BaTiO3 (approximate value, 298 K) | measured | static permittivity 2000
LiTaO3 (3m, 1 kHz, near-stoichiometric Li/Ta=0.992, along c) | measured | static permittivity 50
Ba0.3La0.7Mg0.35Ti0.65O3 (ceramic, at 7.23 GHz) | measured | static permittivity 42.5
KH2PO4 (unclamped, along c) | measured | static permittivity 22.2
BeO (bromellite, along c) | measured | static permittivity 7.62
Al0.6Sc0.4N (typical value) | measured | static permittivity 16
S (orthorhombic, at high radio frequency, along a) | measured | static permittivity 3.59
SiC (3C, 298 K) | measured | static permittivity 9.52